Measurements on RbAg4I5 (for Ag) yield an activation energy of ionic conduction of 1.7 kcal/mol.
By experiment, one obtains for LiAl11O17 (β-alumina, low-temperature region, for Li, in the basal plane) an activation energy of ionic conduction of 4.3 kcal/mol.
By experiment, one obtains for AgBr (extrinsic, low-temperature region, PbBr2-doped) an activation energy of ionic conduction of 8.2 kcal/mol.
Measurements on Zr(HPO4)2 (polycrystal, α, anhydrous pressed compact, internal (bulk) transport, from log σT, for H, 293 to 463 K) yield an activation energy of ionic conduction of 15 kcal/mol.
Measurements on (H3O)Al11O17 (P63/mmc, beta alumina, hydronium form, for H, 293 to 473 K) yield an activation energy of ionic conduction of 18 kcal/mol.
By experiment, one obtains for NaAl11O17 (β-alumina, for Na, in the basal plane) an activation energy of ionic conduction of 3.8 kcal/mol.
By experiment, one obtains for KAl11O17 (P63/mmc, beta alumina, for K, 203 to 1093 K) an activation energy of ionic conduction of 6.7 kcal/mol.
By experiment, one obtains for TlAl11O17 (P63/mmc, beta alumina, from fit of conductivity times T, for Tl, 253 to 1073 K) an activation energy of ionic conduction of 8.2 kcal/mol.